Laboratory data

Measurements on Si (single donor, approximate value, for interstitial boron-substitutional carbon pair (BiCs)) yield a defect level above the valence band of 0.29 eV.

By experiment, one obtains for CdS (level filled by electrons in the dark, for Cu) a defect level above the valence band of 1 eV.

Measurements on InP (acceptor, isolated substitutional, for Mn) yield a defect level above the valence band of 0.21 eV.

By experiment, one obtains for Si (donor, substitutional, average of measurements, for Pt) a defect level above the valence band of 0.32 eV.